Experimental results

UPt2Si2 (P4/nmm, CaBe2Ge2 type) | experimental | Néel temperature 35 K
Fe2O3 (hematite, tabulated as Curie temperature) | experimental | Néel temperature 948 K
Cs2MnBr4(H2O)2 (P-1) | experimental | Néel temperature 2.82 K
Lu0.25Er0.75 | experimental | Néel temperature 68.4 K
Tb4La (R-3m) | experimental | Néel temperature 124 K
LuMnO3 | experimental | Néel temperature 91 K
PrB6 (Pm-3m, CaB6 type) | experimental | Néel temperature 7 K
Mg0.98Cr2O3.98 | experimental | Néel temperature 12.5 K
MnS (Fm-3m, α (NaCl type)) | experimental | Néel temperature 140 K
CeAuSb2 (zero field) | experimental | Néel temperature 6 K
MnTe | experimental | Néel temperature 307 K
MnCl2 (R-3m, CdCl2 type, paramagnetic to first antiferromagnetic phase; second antiferromagnetic phase below 1.81 K) | experimental | Néel temperature 1.96 K
NiO (fcc magnetic-ion lattice) | experimental | Néel temperature 525 K
HoMnO3 (Ho sublattice ordering) | experimental | Néel temperature 4.6 K
Sr2MnO4 (I4/mmm, β, K2NiF4 type, approximate) | experimental | Néel temperature 170 K
Nd2GaSbO7 | experimental | Néel temperature 1.16 K
ZnMn2Te4 (Fd-3m, spinel, sample contains ZnTe and unknown impurity) | experimental | Néel temperature 120 K
Dy | experimental | Néel temperature 175 K
NiF2 | experimental | Néel temperature 73 K
Ce3Pd20Ge6 (Fm-3m, Cr23C6 type) | experimental | Néel temperature 0.75 K
EuTe (Fm-3m, rock salt, type II antiferromagnet) | experimental | Néel temperature 9.8 K
CrAs (MnP type, first-order transition) | experimental | Néel temperature 265 K
ErMnO3 | experimental | Néel temperature 79 K
Mn6N5 (θ, defect rock salt type, tetragonally distorted below Néel temperature, approximate) | experimental | Néel temperature 670 K